Mg2SnO4 (Fd-3m, spinel) | measured | unit cell a = 8.639 Å
Ca2SnS4 (orthorhombic) | measured | unit cell a = 13.891 Å
Bi2MoO6 (γ, koechlinite) | measured | unit cell c = 5.485 Å
CoSO4(H2O)4 (aplowite) | measured | unit cell a = 5.94 Å, b = 13.56 Å, c = 7.9 Å
PdHg (P4/mmm, AuCu type) | measured | unit cell a = 3.026 Å, c = 3.702 Å
Pt (Fm-3m, film, fcc) | measured | unit cell a = 3.89 Å
MoS2 | measured | unit cell a = 3.16 Å
Nd0.6Sr0.4Co0.9Fe0.1O3 (powder, orthorhombic GdFeO3-type perovskite, oxygen content 3-delta) | measured | unit cell a = 5.369 Å, b = 5.418 Å, c = 7.596 Å